Researchers measured GaP and found that its refractive index is 3.452. Researchers measured Bi(UO2)O2(OH) (at 589 nm, uranosphaerite, middle principal value) and found that its refractive index is 1.981. Researchers measured CsI (at 565 nm, Tl-activated) and found that its refractive index is 1.79. Researchers measured Lu2SiO5 (C2/c, monoclinic C2/c) and found that its refractive index is 1.82. Researchers measured Y3Al5O12 (Ia-3d, at 589 nm, garnet) and found that its refractive index is 1.823. Researchers measured Fe3Al2(SiO4)3 (Ia-3d, at 589 nm, garnet (almandine), pure synthetic) and found that its refractive index is 1.83. Researchers measured (NH4)2SiF6 (Fm-3m, at 589 nm, cryptohalite) and found that its refractive index is 1.369. Researchers measured Cu(UO2)2(PO4)2(H2O)8 (P4/n, at 589 nm, meta-torbernite, in the basal plane) and found that its refractive index is 1.624. Researchers measured Ge (at 3800 nm) and found that its refractive index is 4.026. When MgSO3(H2O)3 (Pna21, at 589 nm, least principal value) is measured, the refractive index is 1.552. When Cu (at 500 nm) is measured, the refractive index is 1.1. When NaCaSr3Y(CO3)6(H2O)3 (at 589 nm, donnayite, middle principal value) is measured, the refractive index is 1.646.